Laboratory data

Researchers measured NH4H2PO4 (at 546 nm, tetragonal, in the basal plane, 298 K) and found that its refractive index is 1.526.
When BaMg2LiAl3(SiO3)4(OH)8 (at 589 nm, balipholite, middle principal value) is measured, the refractive index is 1.596.
Researchers measured CoSeO4(H2O)6 (at 589 nm) and found that its refractive index is 1.5225.
When ZnBr2 (at 589 nm, middle principal value) is measured, the refractive index is 1.842.
When CaF2 (at 193 nm, 293 K) is measured, the refractive index is 1.5009.
When BaPd(CN)4(H2O)4 (at 589 nm, least principal value) is measured, the refractive index is 1.583.
Researchers measured LiNbO3 (at 404.6 nm, in the basal plane) and found that its refractive index is 2.4317.
Researchers measured GaSb (at 4500 nm) and found that its refractive index is 3.834.
Researchers measured NaClO3 (at 718.8 nm, 298 K) and found that its refractive index is 1.511.
Researchers measured RbI (Fm-3m, at 656 nm, rock-salt) and found that its refractive index is 1.6397.
When CdS (at 630 nm, hexagonal, 6mm, uniaxial) is measured, the refractive index is 2.48.
When CdS (P63mc, at 1400 nm, wurtzite, along c) is measured, the refractive index is 2.321.
Researchers measured Pb4(SO4)(CO3)2(OH)2 (at 589 nm, leadhillite, single value) and found that its refractive index is 2.
When AlAs is measured, the refractive index is 3.
When Cu2Ca2Si3O10(H2O)2 (at 589 nm, kinoite, greatest principal value) is measured, the refractive index is 1.676.
When PbO (at 589 nm, orthorhombic, least principal value) is measured, the refractive index is 2.51.
Researchers measured CaSiO3 (at 589 nm, pseudowollastonite, greatest principal value) and found that its refractive index is 1.654.
Researchers measured CdCl2(H2O)2.5 (monoclinic, single value) and found that its refractive index is 1.6513.
When Y2SiO5 (C2/c, at 420 nm, Ce-doped) is measured, the refractive index is 1.8.
Researchers measured CaF2 (at 435 nm, Eu-doped scintillator) and found that its refractive index is 1.44.
Researchers measured Mg5(CO3)4(OH)2(H2O)5 (at 589 nm, dypingite) and found that its refractive index is 1.51.
Researchers measured CsMnF3 (mean index, 298 K) and found that its refractive index is 1.527.
Researchers measured GaSe (at 1150 nm, along c) and found that its refractive index is 2.541.
When SiO2 (amorphous, film, plasma CVD film) is measured, the refractive index is 1.49.
When InP (2e+18 carriers per cm³, at 1550 nm, n-type substrate) is measured, the refractive index is 3.15.
Researchers measured KAl(SO4)2(H2O)11 (C2/c, at 589 nm, kalinite, greatest principal value) and found that its refractive index is 1.458.
Researchers measured AlAs (at 2000 nm, 300 K) and found that its refractive index is 2.87.
When ZnS (film, at 600 nm, evaporated layer) is measured, the refractive index is 2.36.
Researchers measured K8CaSi10O25 (at 589 nm, in the basal plane) and found that its refractive index is 1.551.
When ZnO (P63mc, at 600 nm, wurtzite, in the basal plane) is measured, the refractive index is 2.
Researchers measured SiO2 (at 589 nm, α-tridymite, least principal value) and found that its refractive index is 1.471.
Researchers measured NaCa3(UO2)(CO3)3(SO4)F(H2O)10 (Cmmm, at 589 nm, schröckingerite, natural, Utah, middle principal value) and found that its refractive index is 1.537.